Reported measurements

Sb (trigonal, along c, 298 K) was studied experimentally, and its resistivity equals 35.6 μΩ cm.

Co (polycrystal, sintered sample, 293 K) was studied experimentally, and its resistivity equals 6.36 μΩ cm.

Pt0.798Ir0.202 (formula converted from nominal weight percent) was studied experimentally, and its resistivity equals 31 μΩ cm.

Ga (orthorhombic, 295 K) was studied experimentally, and its resistivity equals 14.9 μΩ cm.

Sn (in the basal plane, 298 K) was studied experimentally, and its resistivity equals 9.27 μΩ cm.

Co90Fe10 (film, 20 Å thick) was studied experimentally, and its resistivity equals 19 μΩ cm.

As measured, TiC is found to have a resistivity of 56 μΩ cm.